Laboratory data

| composition | standard entropy [J/(mol K)], experimental |
|---|---|
| FeS (P-62c, troilite, 298 K) | 60.3 |
| CrOCl (298 K) | 68.245 |